composition	isomer shift (experimental) [mm/s]
SbCl5 (centre shift relative to SnO2 or CaSnO3 source, source and absorber both at 80 K, for Sb, 80 K)	-3.5
Fe (Im-3m, α, relative to 57Co/Pd source, for Fe)	-0.185
KCeFe(CN)6 (relative to metallic iron, for Fe, 300 K)	-0.122
SbF3 (polycrystal, relative to InSb at 20 K, for Sb, 20 K)	-6.25
Fe2O3 (powder, maghemite, relative to alpha-Fe at room temperature, minor phase in magnetite powder, for Fe, 298 K)	0.32
CaSnCl6(H2O)6 (relative to SnO2, for Sn)	0.46
(Mg0.99Fe0.01)3Si2O5(OH)4 (antigorite, against Fe metal; octahedral Fe2+, for Fe, 298 K)	1.12
KFe(Fe(CN)6) (Prussian Blue, relative to bcc Fe; high-spin Fe3+ site bonded to N, for Fe)	0.4
(SnO)5(H2O)2 (relative to alpha-Sn, for Sn)	0.85
Co (dilute 197Au impurity in the host lattice, against metallic gold, for Au)	5.63
FeSO4(H2O)7 (against stainless steel source at room temperature, for Fe, 77 K)	1.5
Fe2(PO4)O (Pnma, α, Fe(III) site, relative to α-iron, for Fe, 295 K)	0.464
FeS2 (Pa-3, pyrite, relative to metallic iron, for Fe, 77 K)	0.31
TiFe (Pm-3m, CsCl type, relative to α-Fe, for Fe, 298 K)	-0.15
KFeO2 (relative to alpha-Fe, for Fe)	0.15
Ba0.1La0.9CoO3 (relative to Fe metal; high-energy line, high-spin trivalent site, for Fe, 574 K)	0.43